The bandgap of Hf₂Rh is 0 eV, as it is metallic. What is the bandgap of Ge₁₀Lu₅Rh₄? It has none, as it is a metal. RhBi₂ is a metal ($E_g$ = 0 eV). Mo0.8Rh0.2 is a metallic conductor, and has no bandgap.